[experimental] CsH3(SeO3)2 (optical gap, above and below transition at -128 C, optical absorption edge): temperature slope of the gap = -0.54 meV/K
[experimental] InAs (F-43m): temperature slope of the gap = -0.22 meV/K
[experimental] CdO (shift of absorption edge at absorption coefficient 1e4 cm-1, optical absorption, 103 to 373 K): temperature slope of the gap = -0.6 meV/K
[experimental] BiOI (above 300 K): temperature slope of the gap = -0.82 meV/K
[experimental] CsH3(SeO3)2 (same above and below transition at -128 C, optical absorption edge): temperature slope of the gap = -0.54 meV/K
[experimental] AlSb (linear fit, optical absorption): temperature slope of the gap = -0.35 meV/K
[experimental] Ga0.28In0.72As0.59P0.41 (direct gap): temperature slope of the gap = -0.39 meV/K
[experimental] AlAs (F-43m, zinc blende, 300 K): temperature slope of the gap = -0.5 meV/K
[experimental] Ag8GeS6 (P4232, γ, absorption edge): temperature slope of the gap = -0.5 meV/K
[experimental] GaTe (film, from photocurrent half-maximum wavelength, photoconductivity spectra): temperature slope of the gap = -0.45 meV/K
[experimental] GaAs (300 K): temperature slope of the gap = -0.45 meV/K
[experimental] ZnTe: temperature slope of the gap = -0.52 meV/K
[experimental] AlSb: temperature slope of the gap = -0.35 meV/K
[experimental] KH3(SeO3)2 (optical gap, below transition at -62 C, optical absorption edge): temperature slope of the gap = -0.24 meV/K
[experimental] PbSe: temperature slope of the gap = 0.5 meV/K
[experimental] B (300 K): temperature slope of the gap = -0.4 meV/K
[experimental] GaSe: temperature slope of the gap = -0.38 meV/K
[experimental] GaAs (direct, 300 K): temperature slope of the gap = -0.452 meV/K
[experimental] InSb (linear temperature dependence): temperature slope of the gap = -0.27 meV/K
[experimental] Ga0.65In0.35Sb (polycrystal, optical, 100 to 800 K): temperature slope of the gap = -0.35 meV/K
[experimental] As2Se3 (amorphous, optical gap): temperature slope of the gap = -0.9 meV/K
[experimental] ZnS (α, 300 K): temperature slope of the gap = -0.38 meV/K
[experimental] CdSe: temperature slope of the gap = -0.36 meV/K
[experimental] Mg2Si: temperature slope of the gap = -0.64 meV/K